Reported measurements

Experiments find that Fe2Ta (P63/mmc, C14, for Fe, 298 K) has a quadrupole splitting of 0.29 mm/s.
Experiments find that BaTeO3 (for Te, 80 K) has a quadrupole splitting of 6.3 mm/s.
Experiment gives FeO (for Fe, 295 K) a quadrupole splitting of 0.8 mm/s.
Experiment gives Na3AuO3 (for Au, 4.2 K) a quadrupole splitting of 3 mm/s.
Experiment gives FeNiCrO4 (spinel, paramagnetic state, Fe3+ mainly on A sites, for Fe, 721 K) a quadrupole splitting of 0.4 mm/s.
Experiments find that Mn2SnO4 (Fd-3m, spinel, for Sn, 298 K) has a quadrupole splitting of 0.75 mm/s.
Experiment gives NdFe12B6 (18h site, magnetically ordered state, multiphase sample, for Fe, 20 K) a quadrupole splitting of 0.42 mm/s.
Experiment gives Pa (for Pa, 4.2 K) a quadrupole splitting of 7.8 mm/s.